Experiment gives MgAl2O4 (ceramic, spinel, corrected to zero porosity, 1473 K) a thermal conductivity of 5.4 W/(m K).
Experiment gives Cu0.71Zn0.29 (70Cu-30Zn brass by weight, 473 K) a thermal conductivity of 109 W/(m K).